Values from experiment

composition & method & static permittivity \\
\hline
Al2O3 (ceramic, microwave frequency) & experiment & 10 \\
TlBr (Pm-3m, CsCl type, 1.5 K) & experiment & 35.1 \\
Hg0.81Cd0.19Te (77 K) & experiment & 17 \\
K0.95Li0.05Ta0.56Nb0.44O3 (unpoled, cooling run, loss tangent 0.074, 298 K) & experiment & 7270 \\
ZnS (wurtzite, unclamped, in the basal plane) & experiment & 8.7 \\
LaLuO3 (perovskite) & experiment & 22 \\
ZrSiO4 (zircon, along c) & experiment & 12.6 \\
Al2O3 (ceramic, 99.6% pure alumina) & experiment & 10 \\
Nd2BaZnO5 (ceramic, at 8.9 GHz) & experiment & 22.6 \\
Pb0.95(Ag0.025Bi0.025)(Zr0.52Ti0.48)O3 (ceramic, eps33 at constant stress, along poling axis, along c) & experiment & 1580 \\
MgAl2O4 (Fd-3m, ceramic, spinel, microwave frequency, sintered at 1450 C) & experiment & 8.5 \\
SiO2 (quartz, at 0.5 THz, in the basal plane) & experiment & 4.44 \\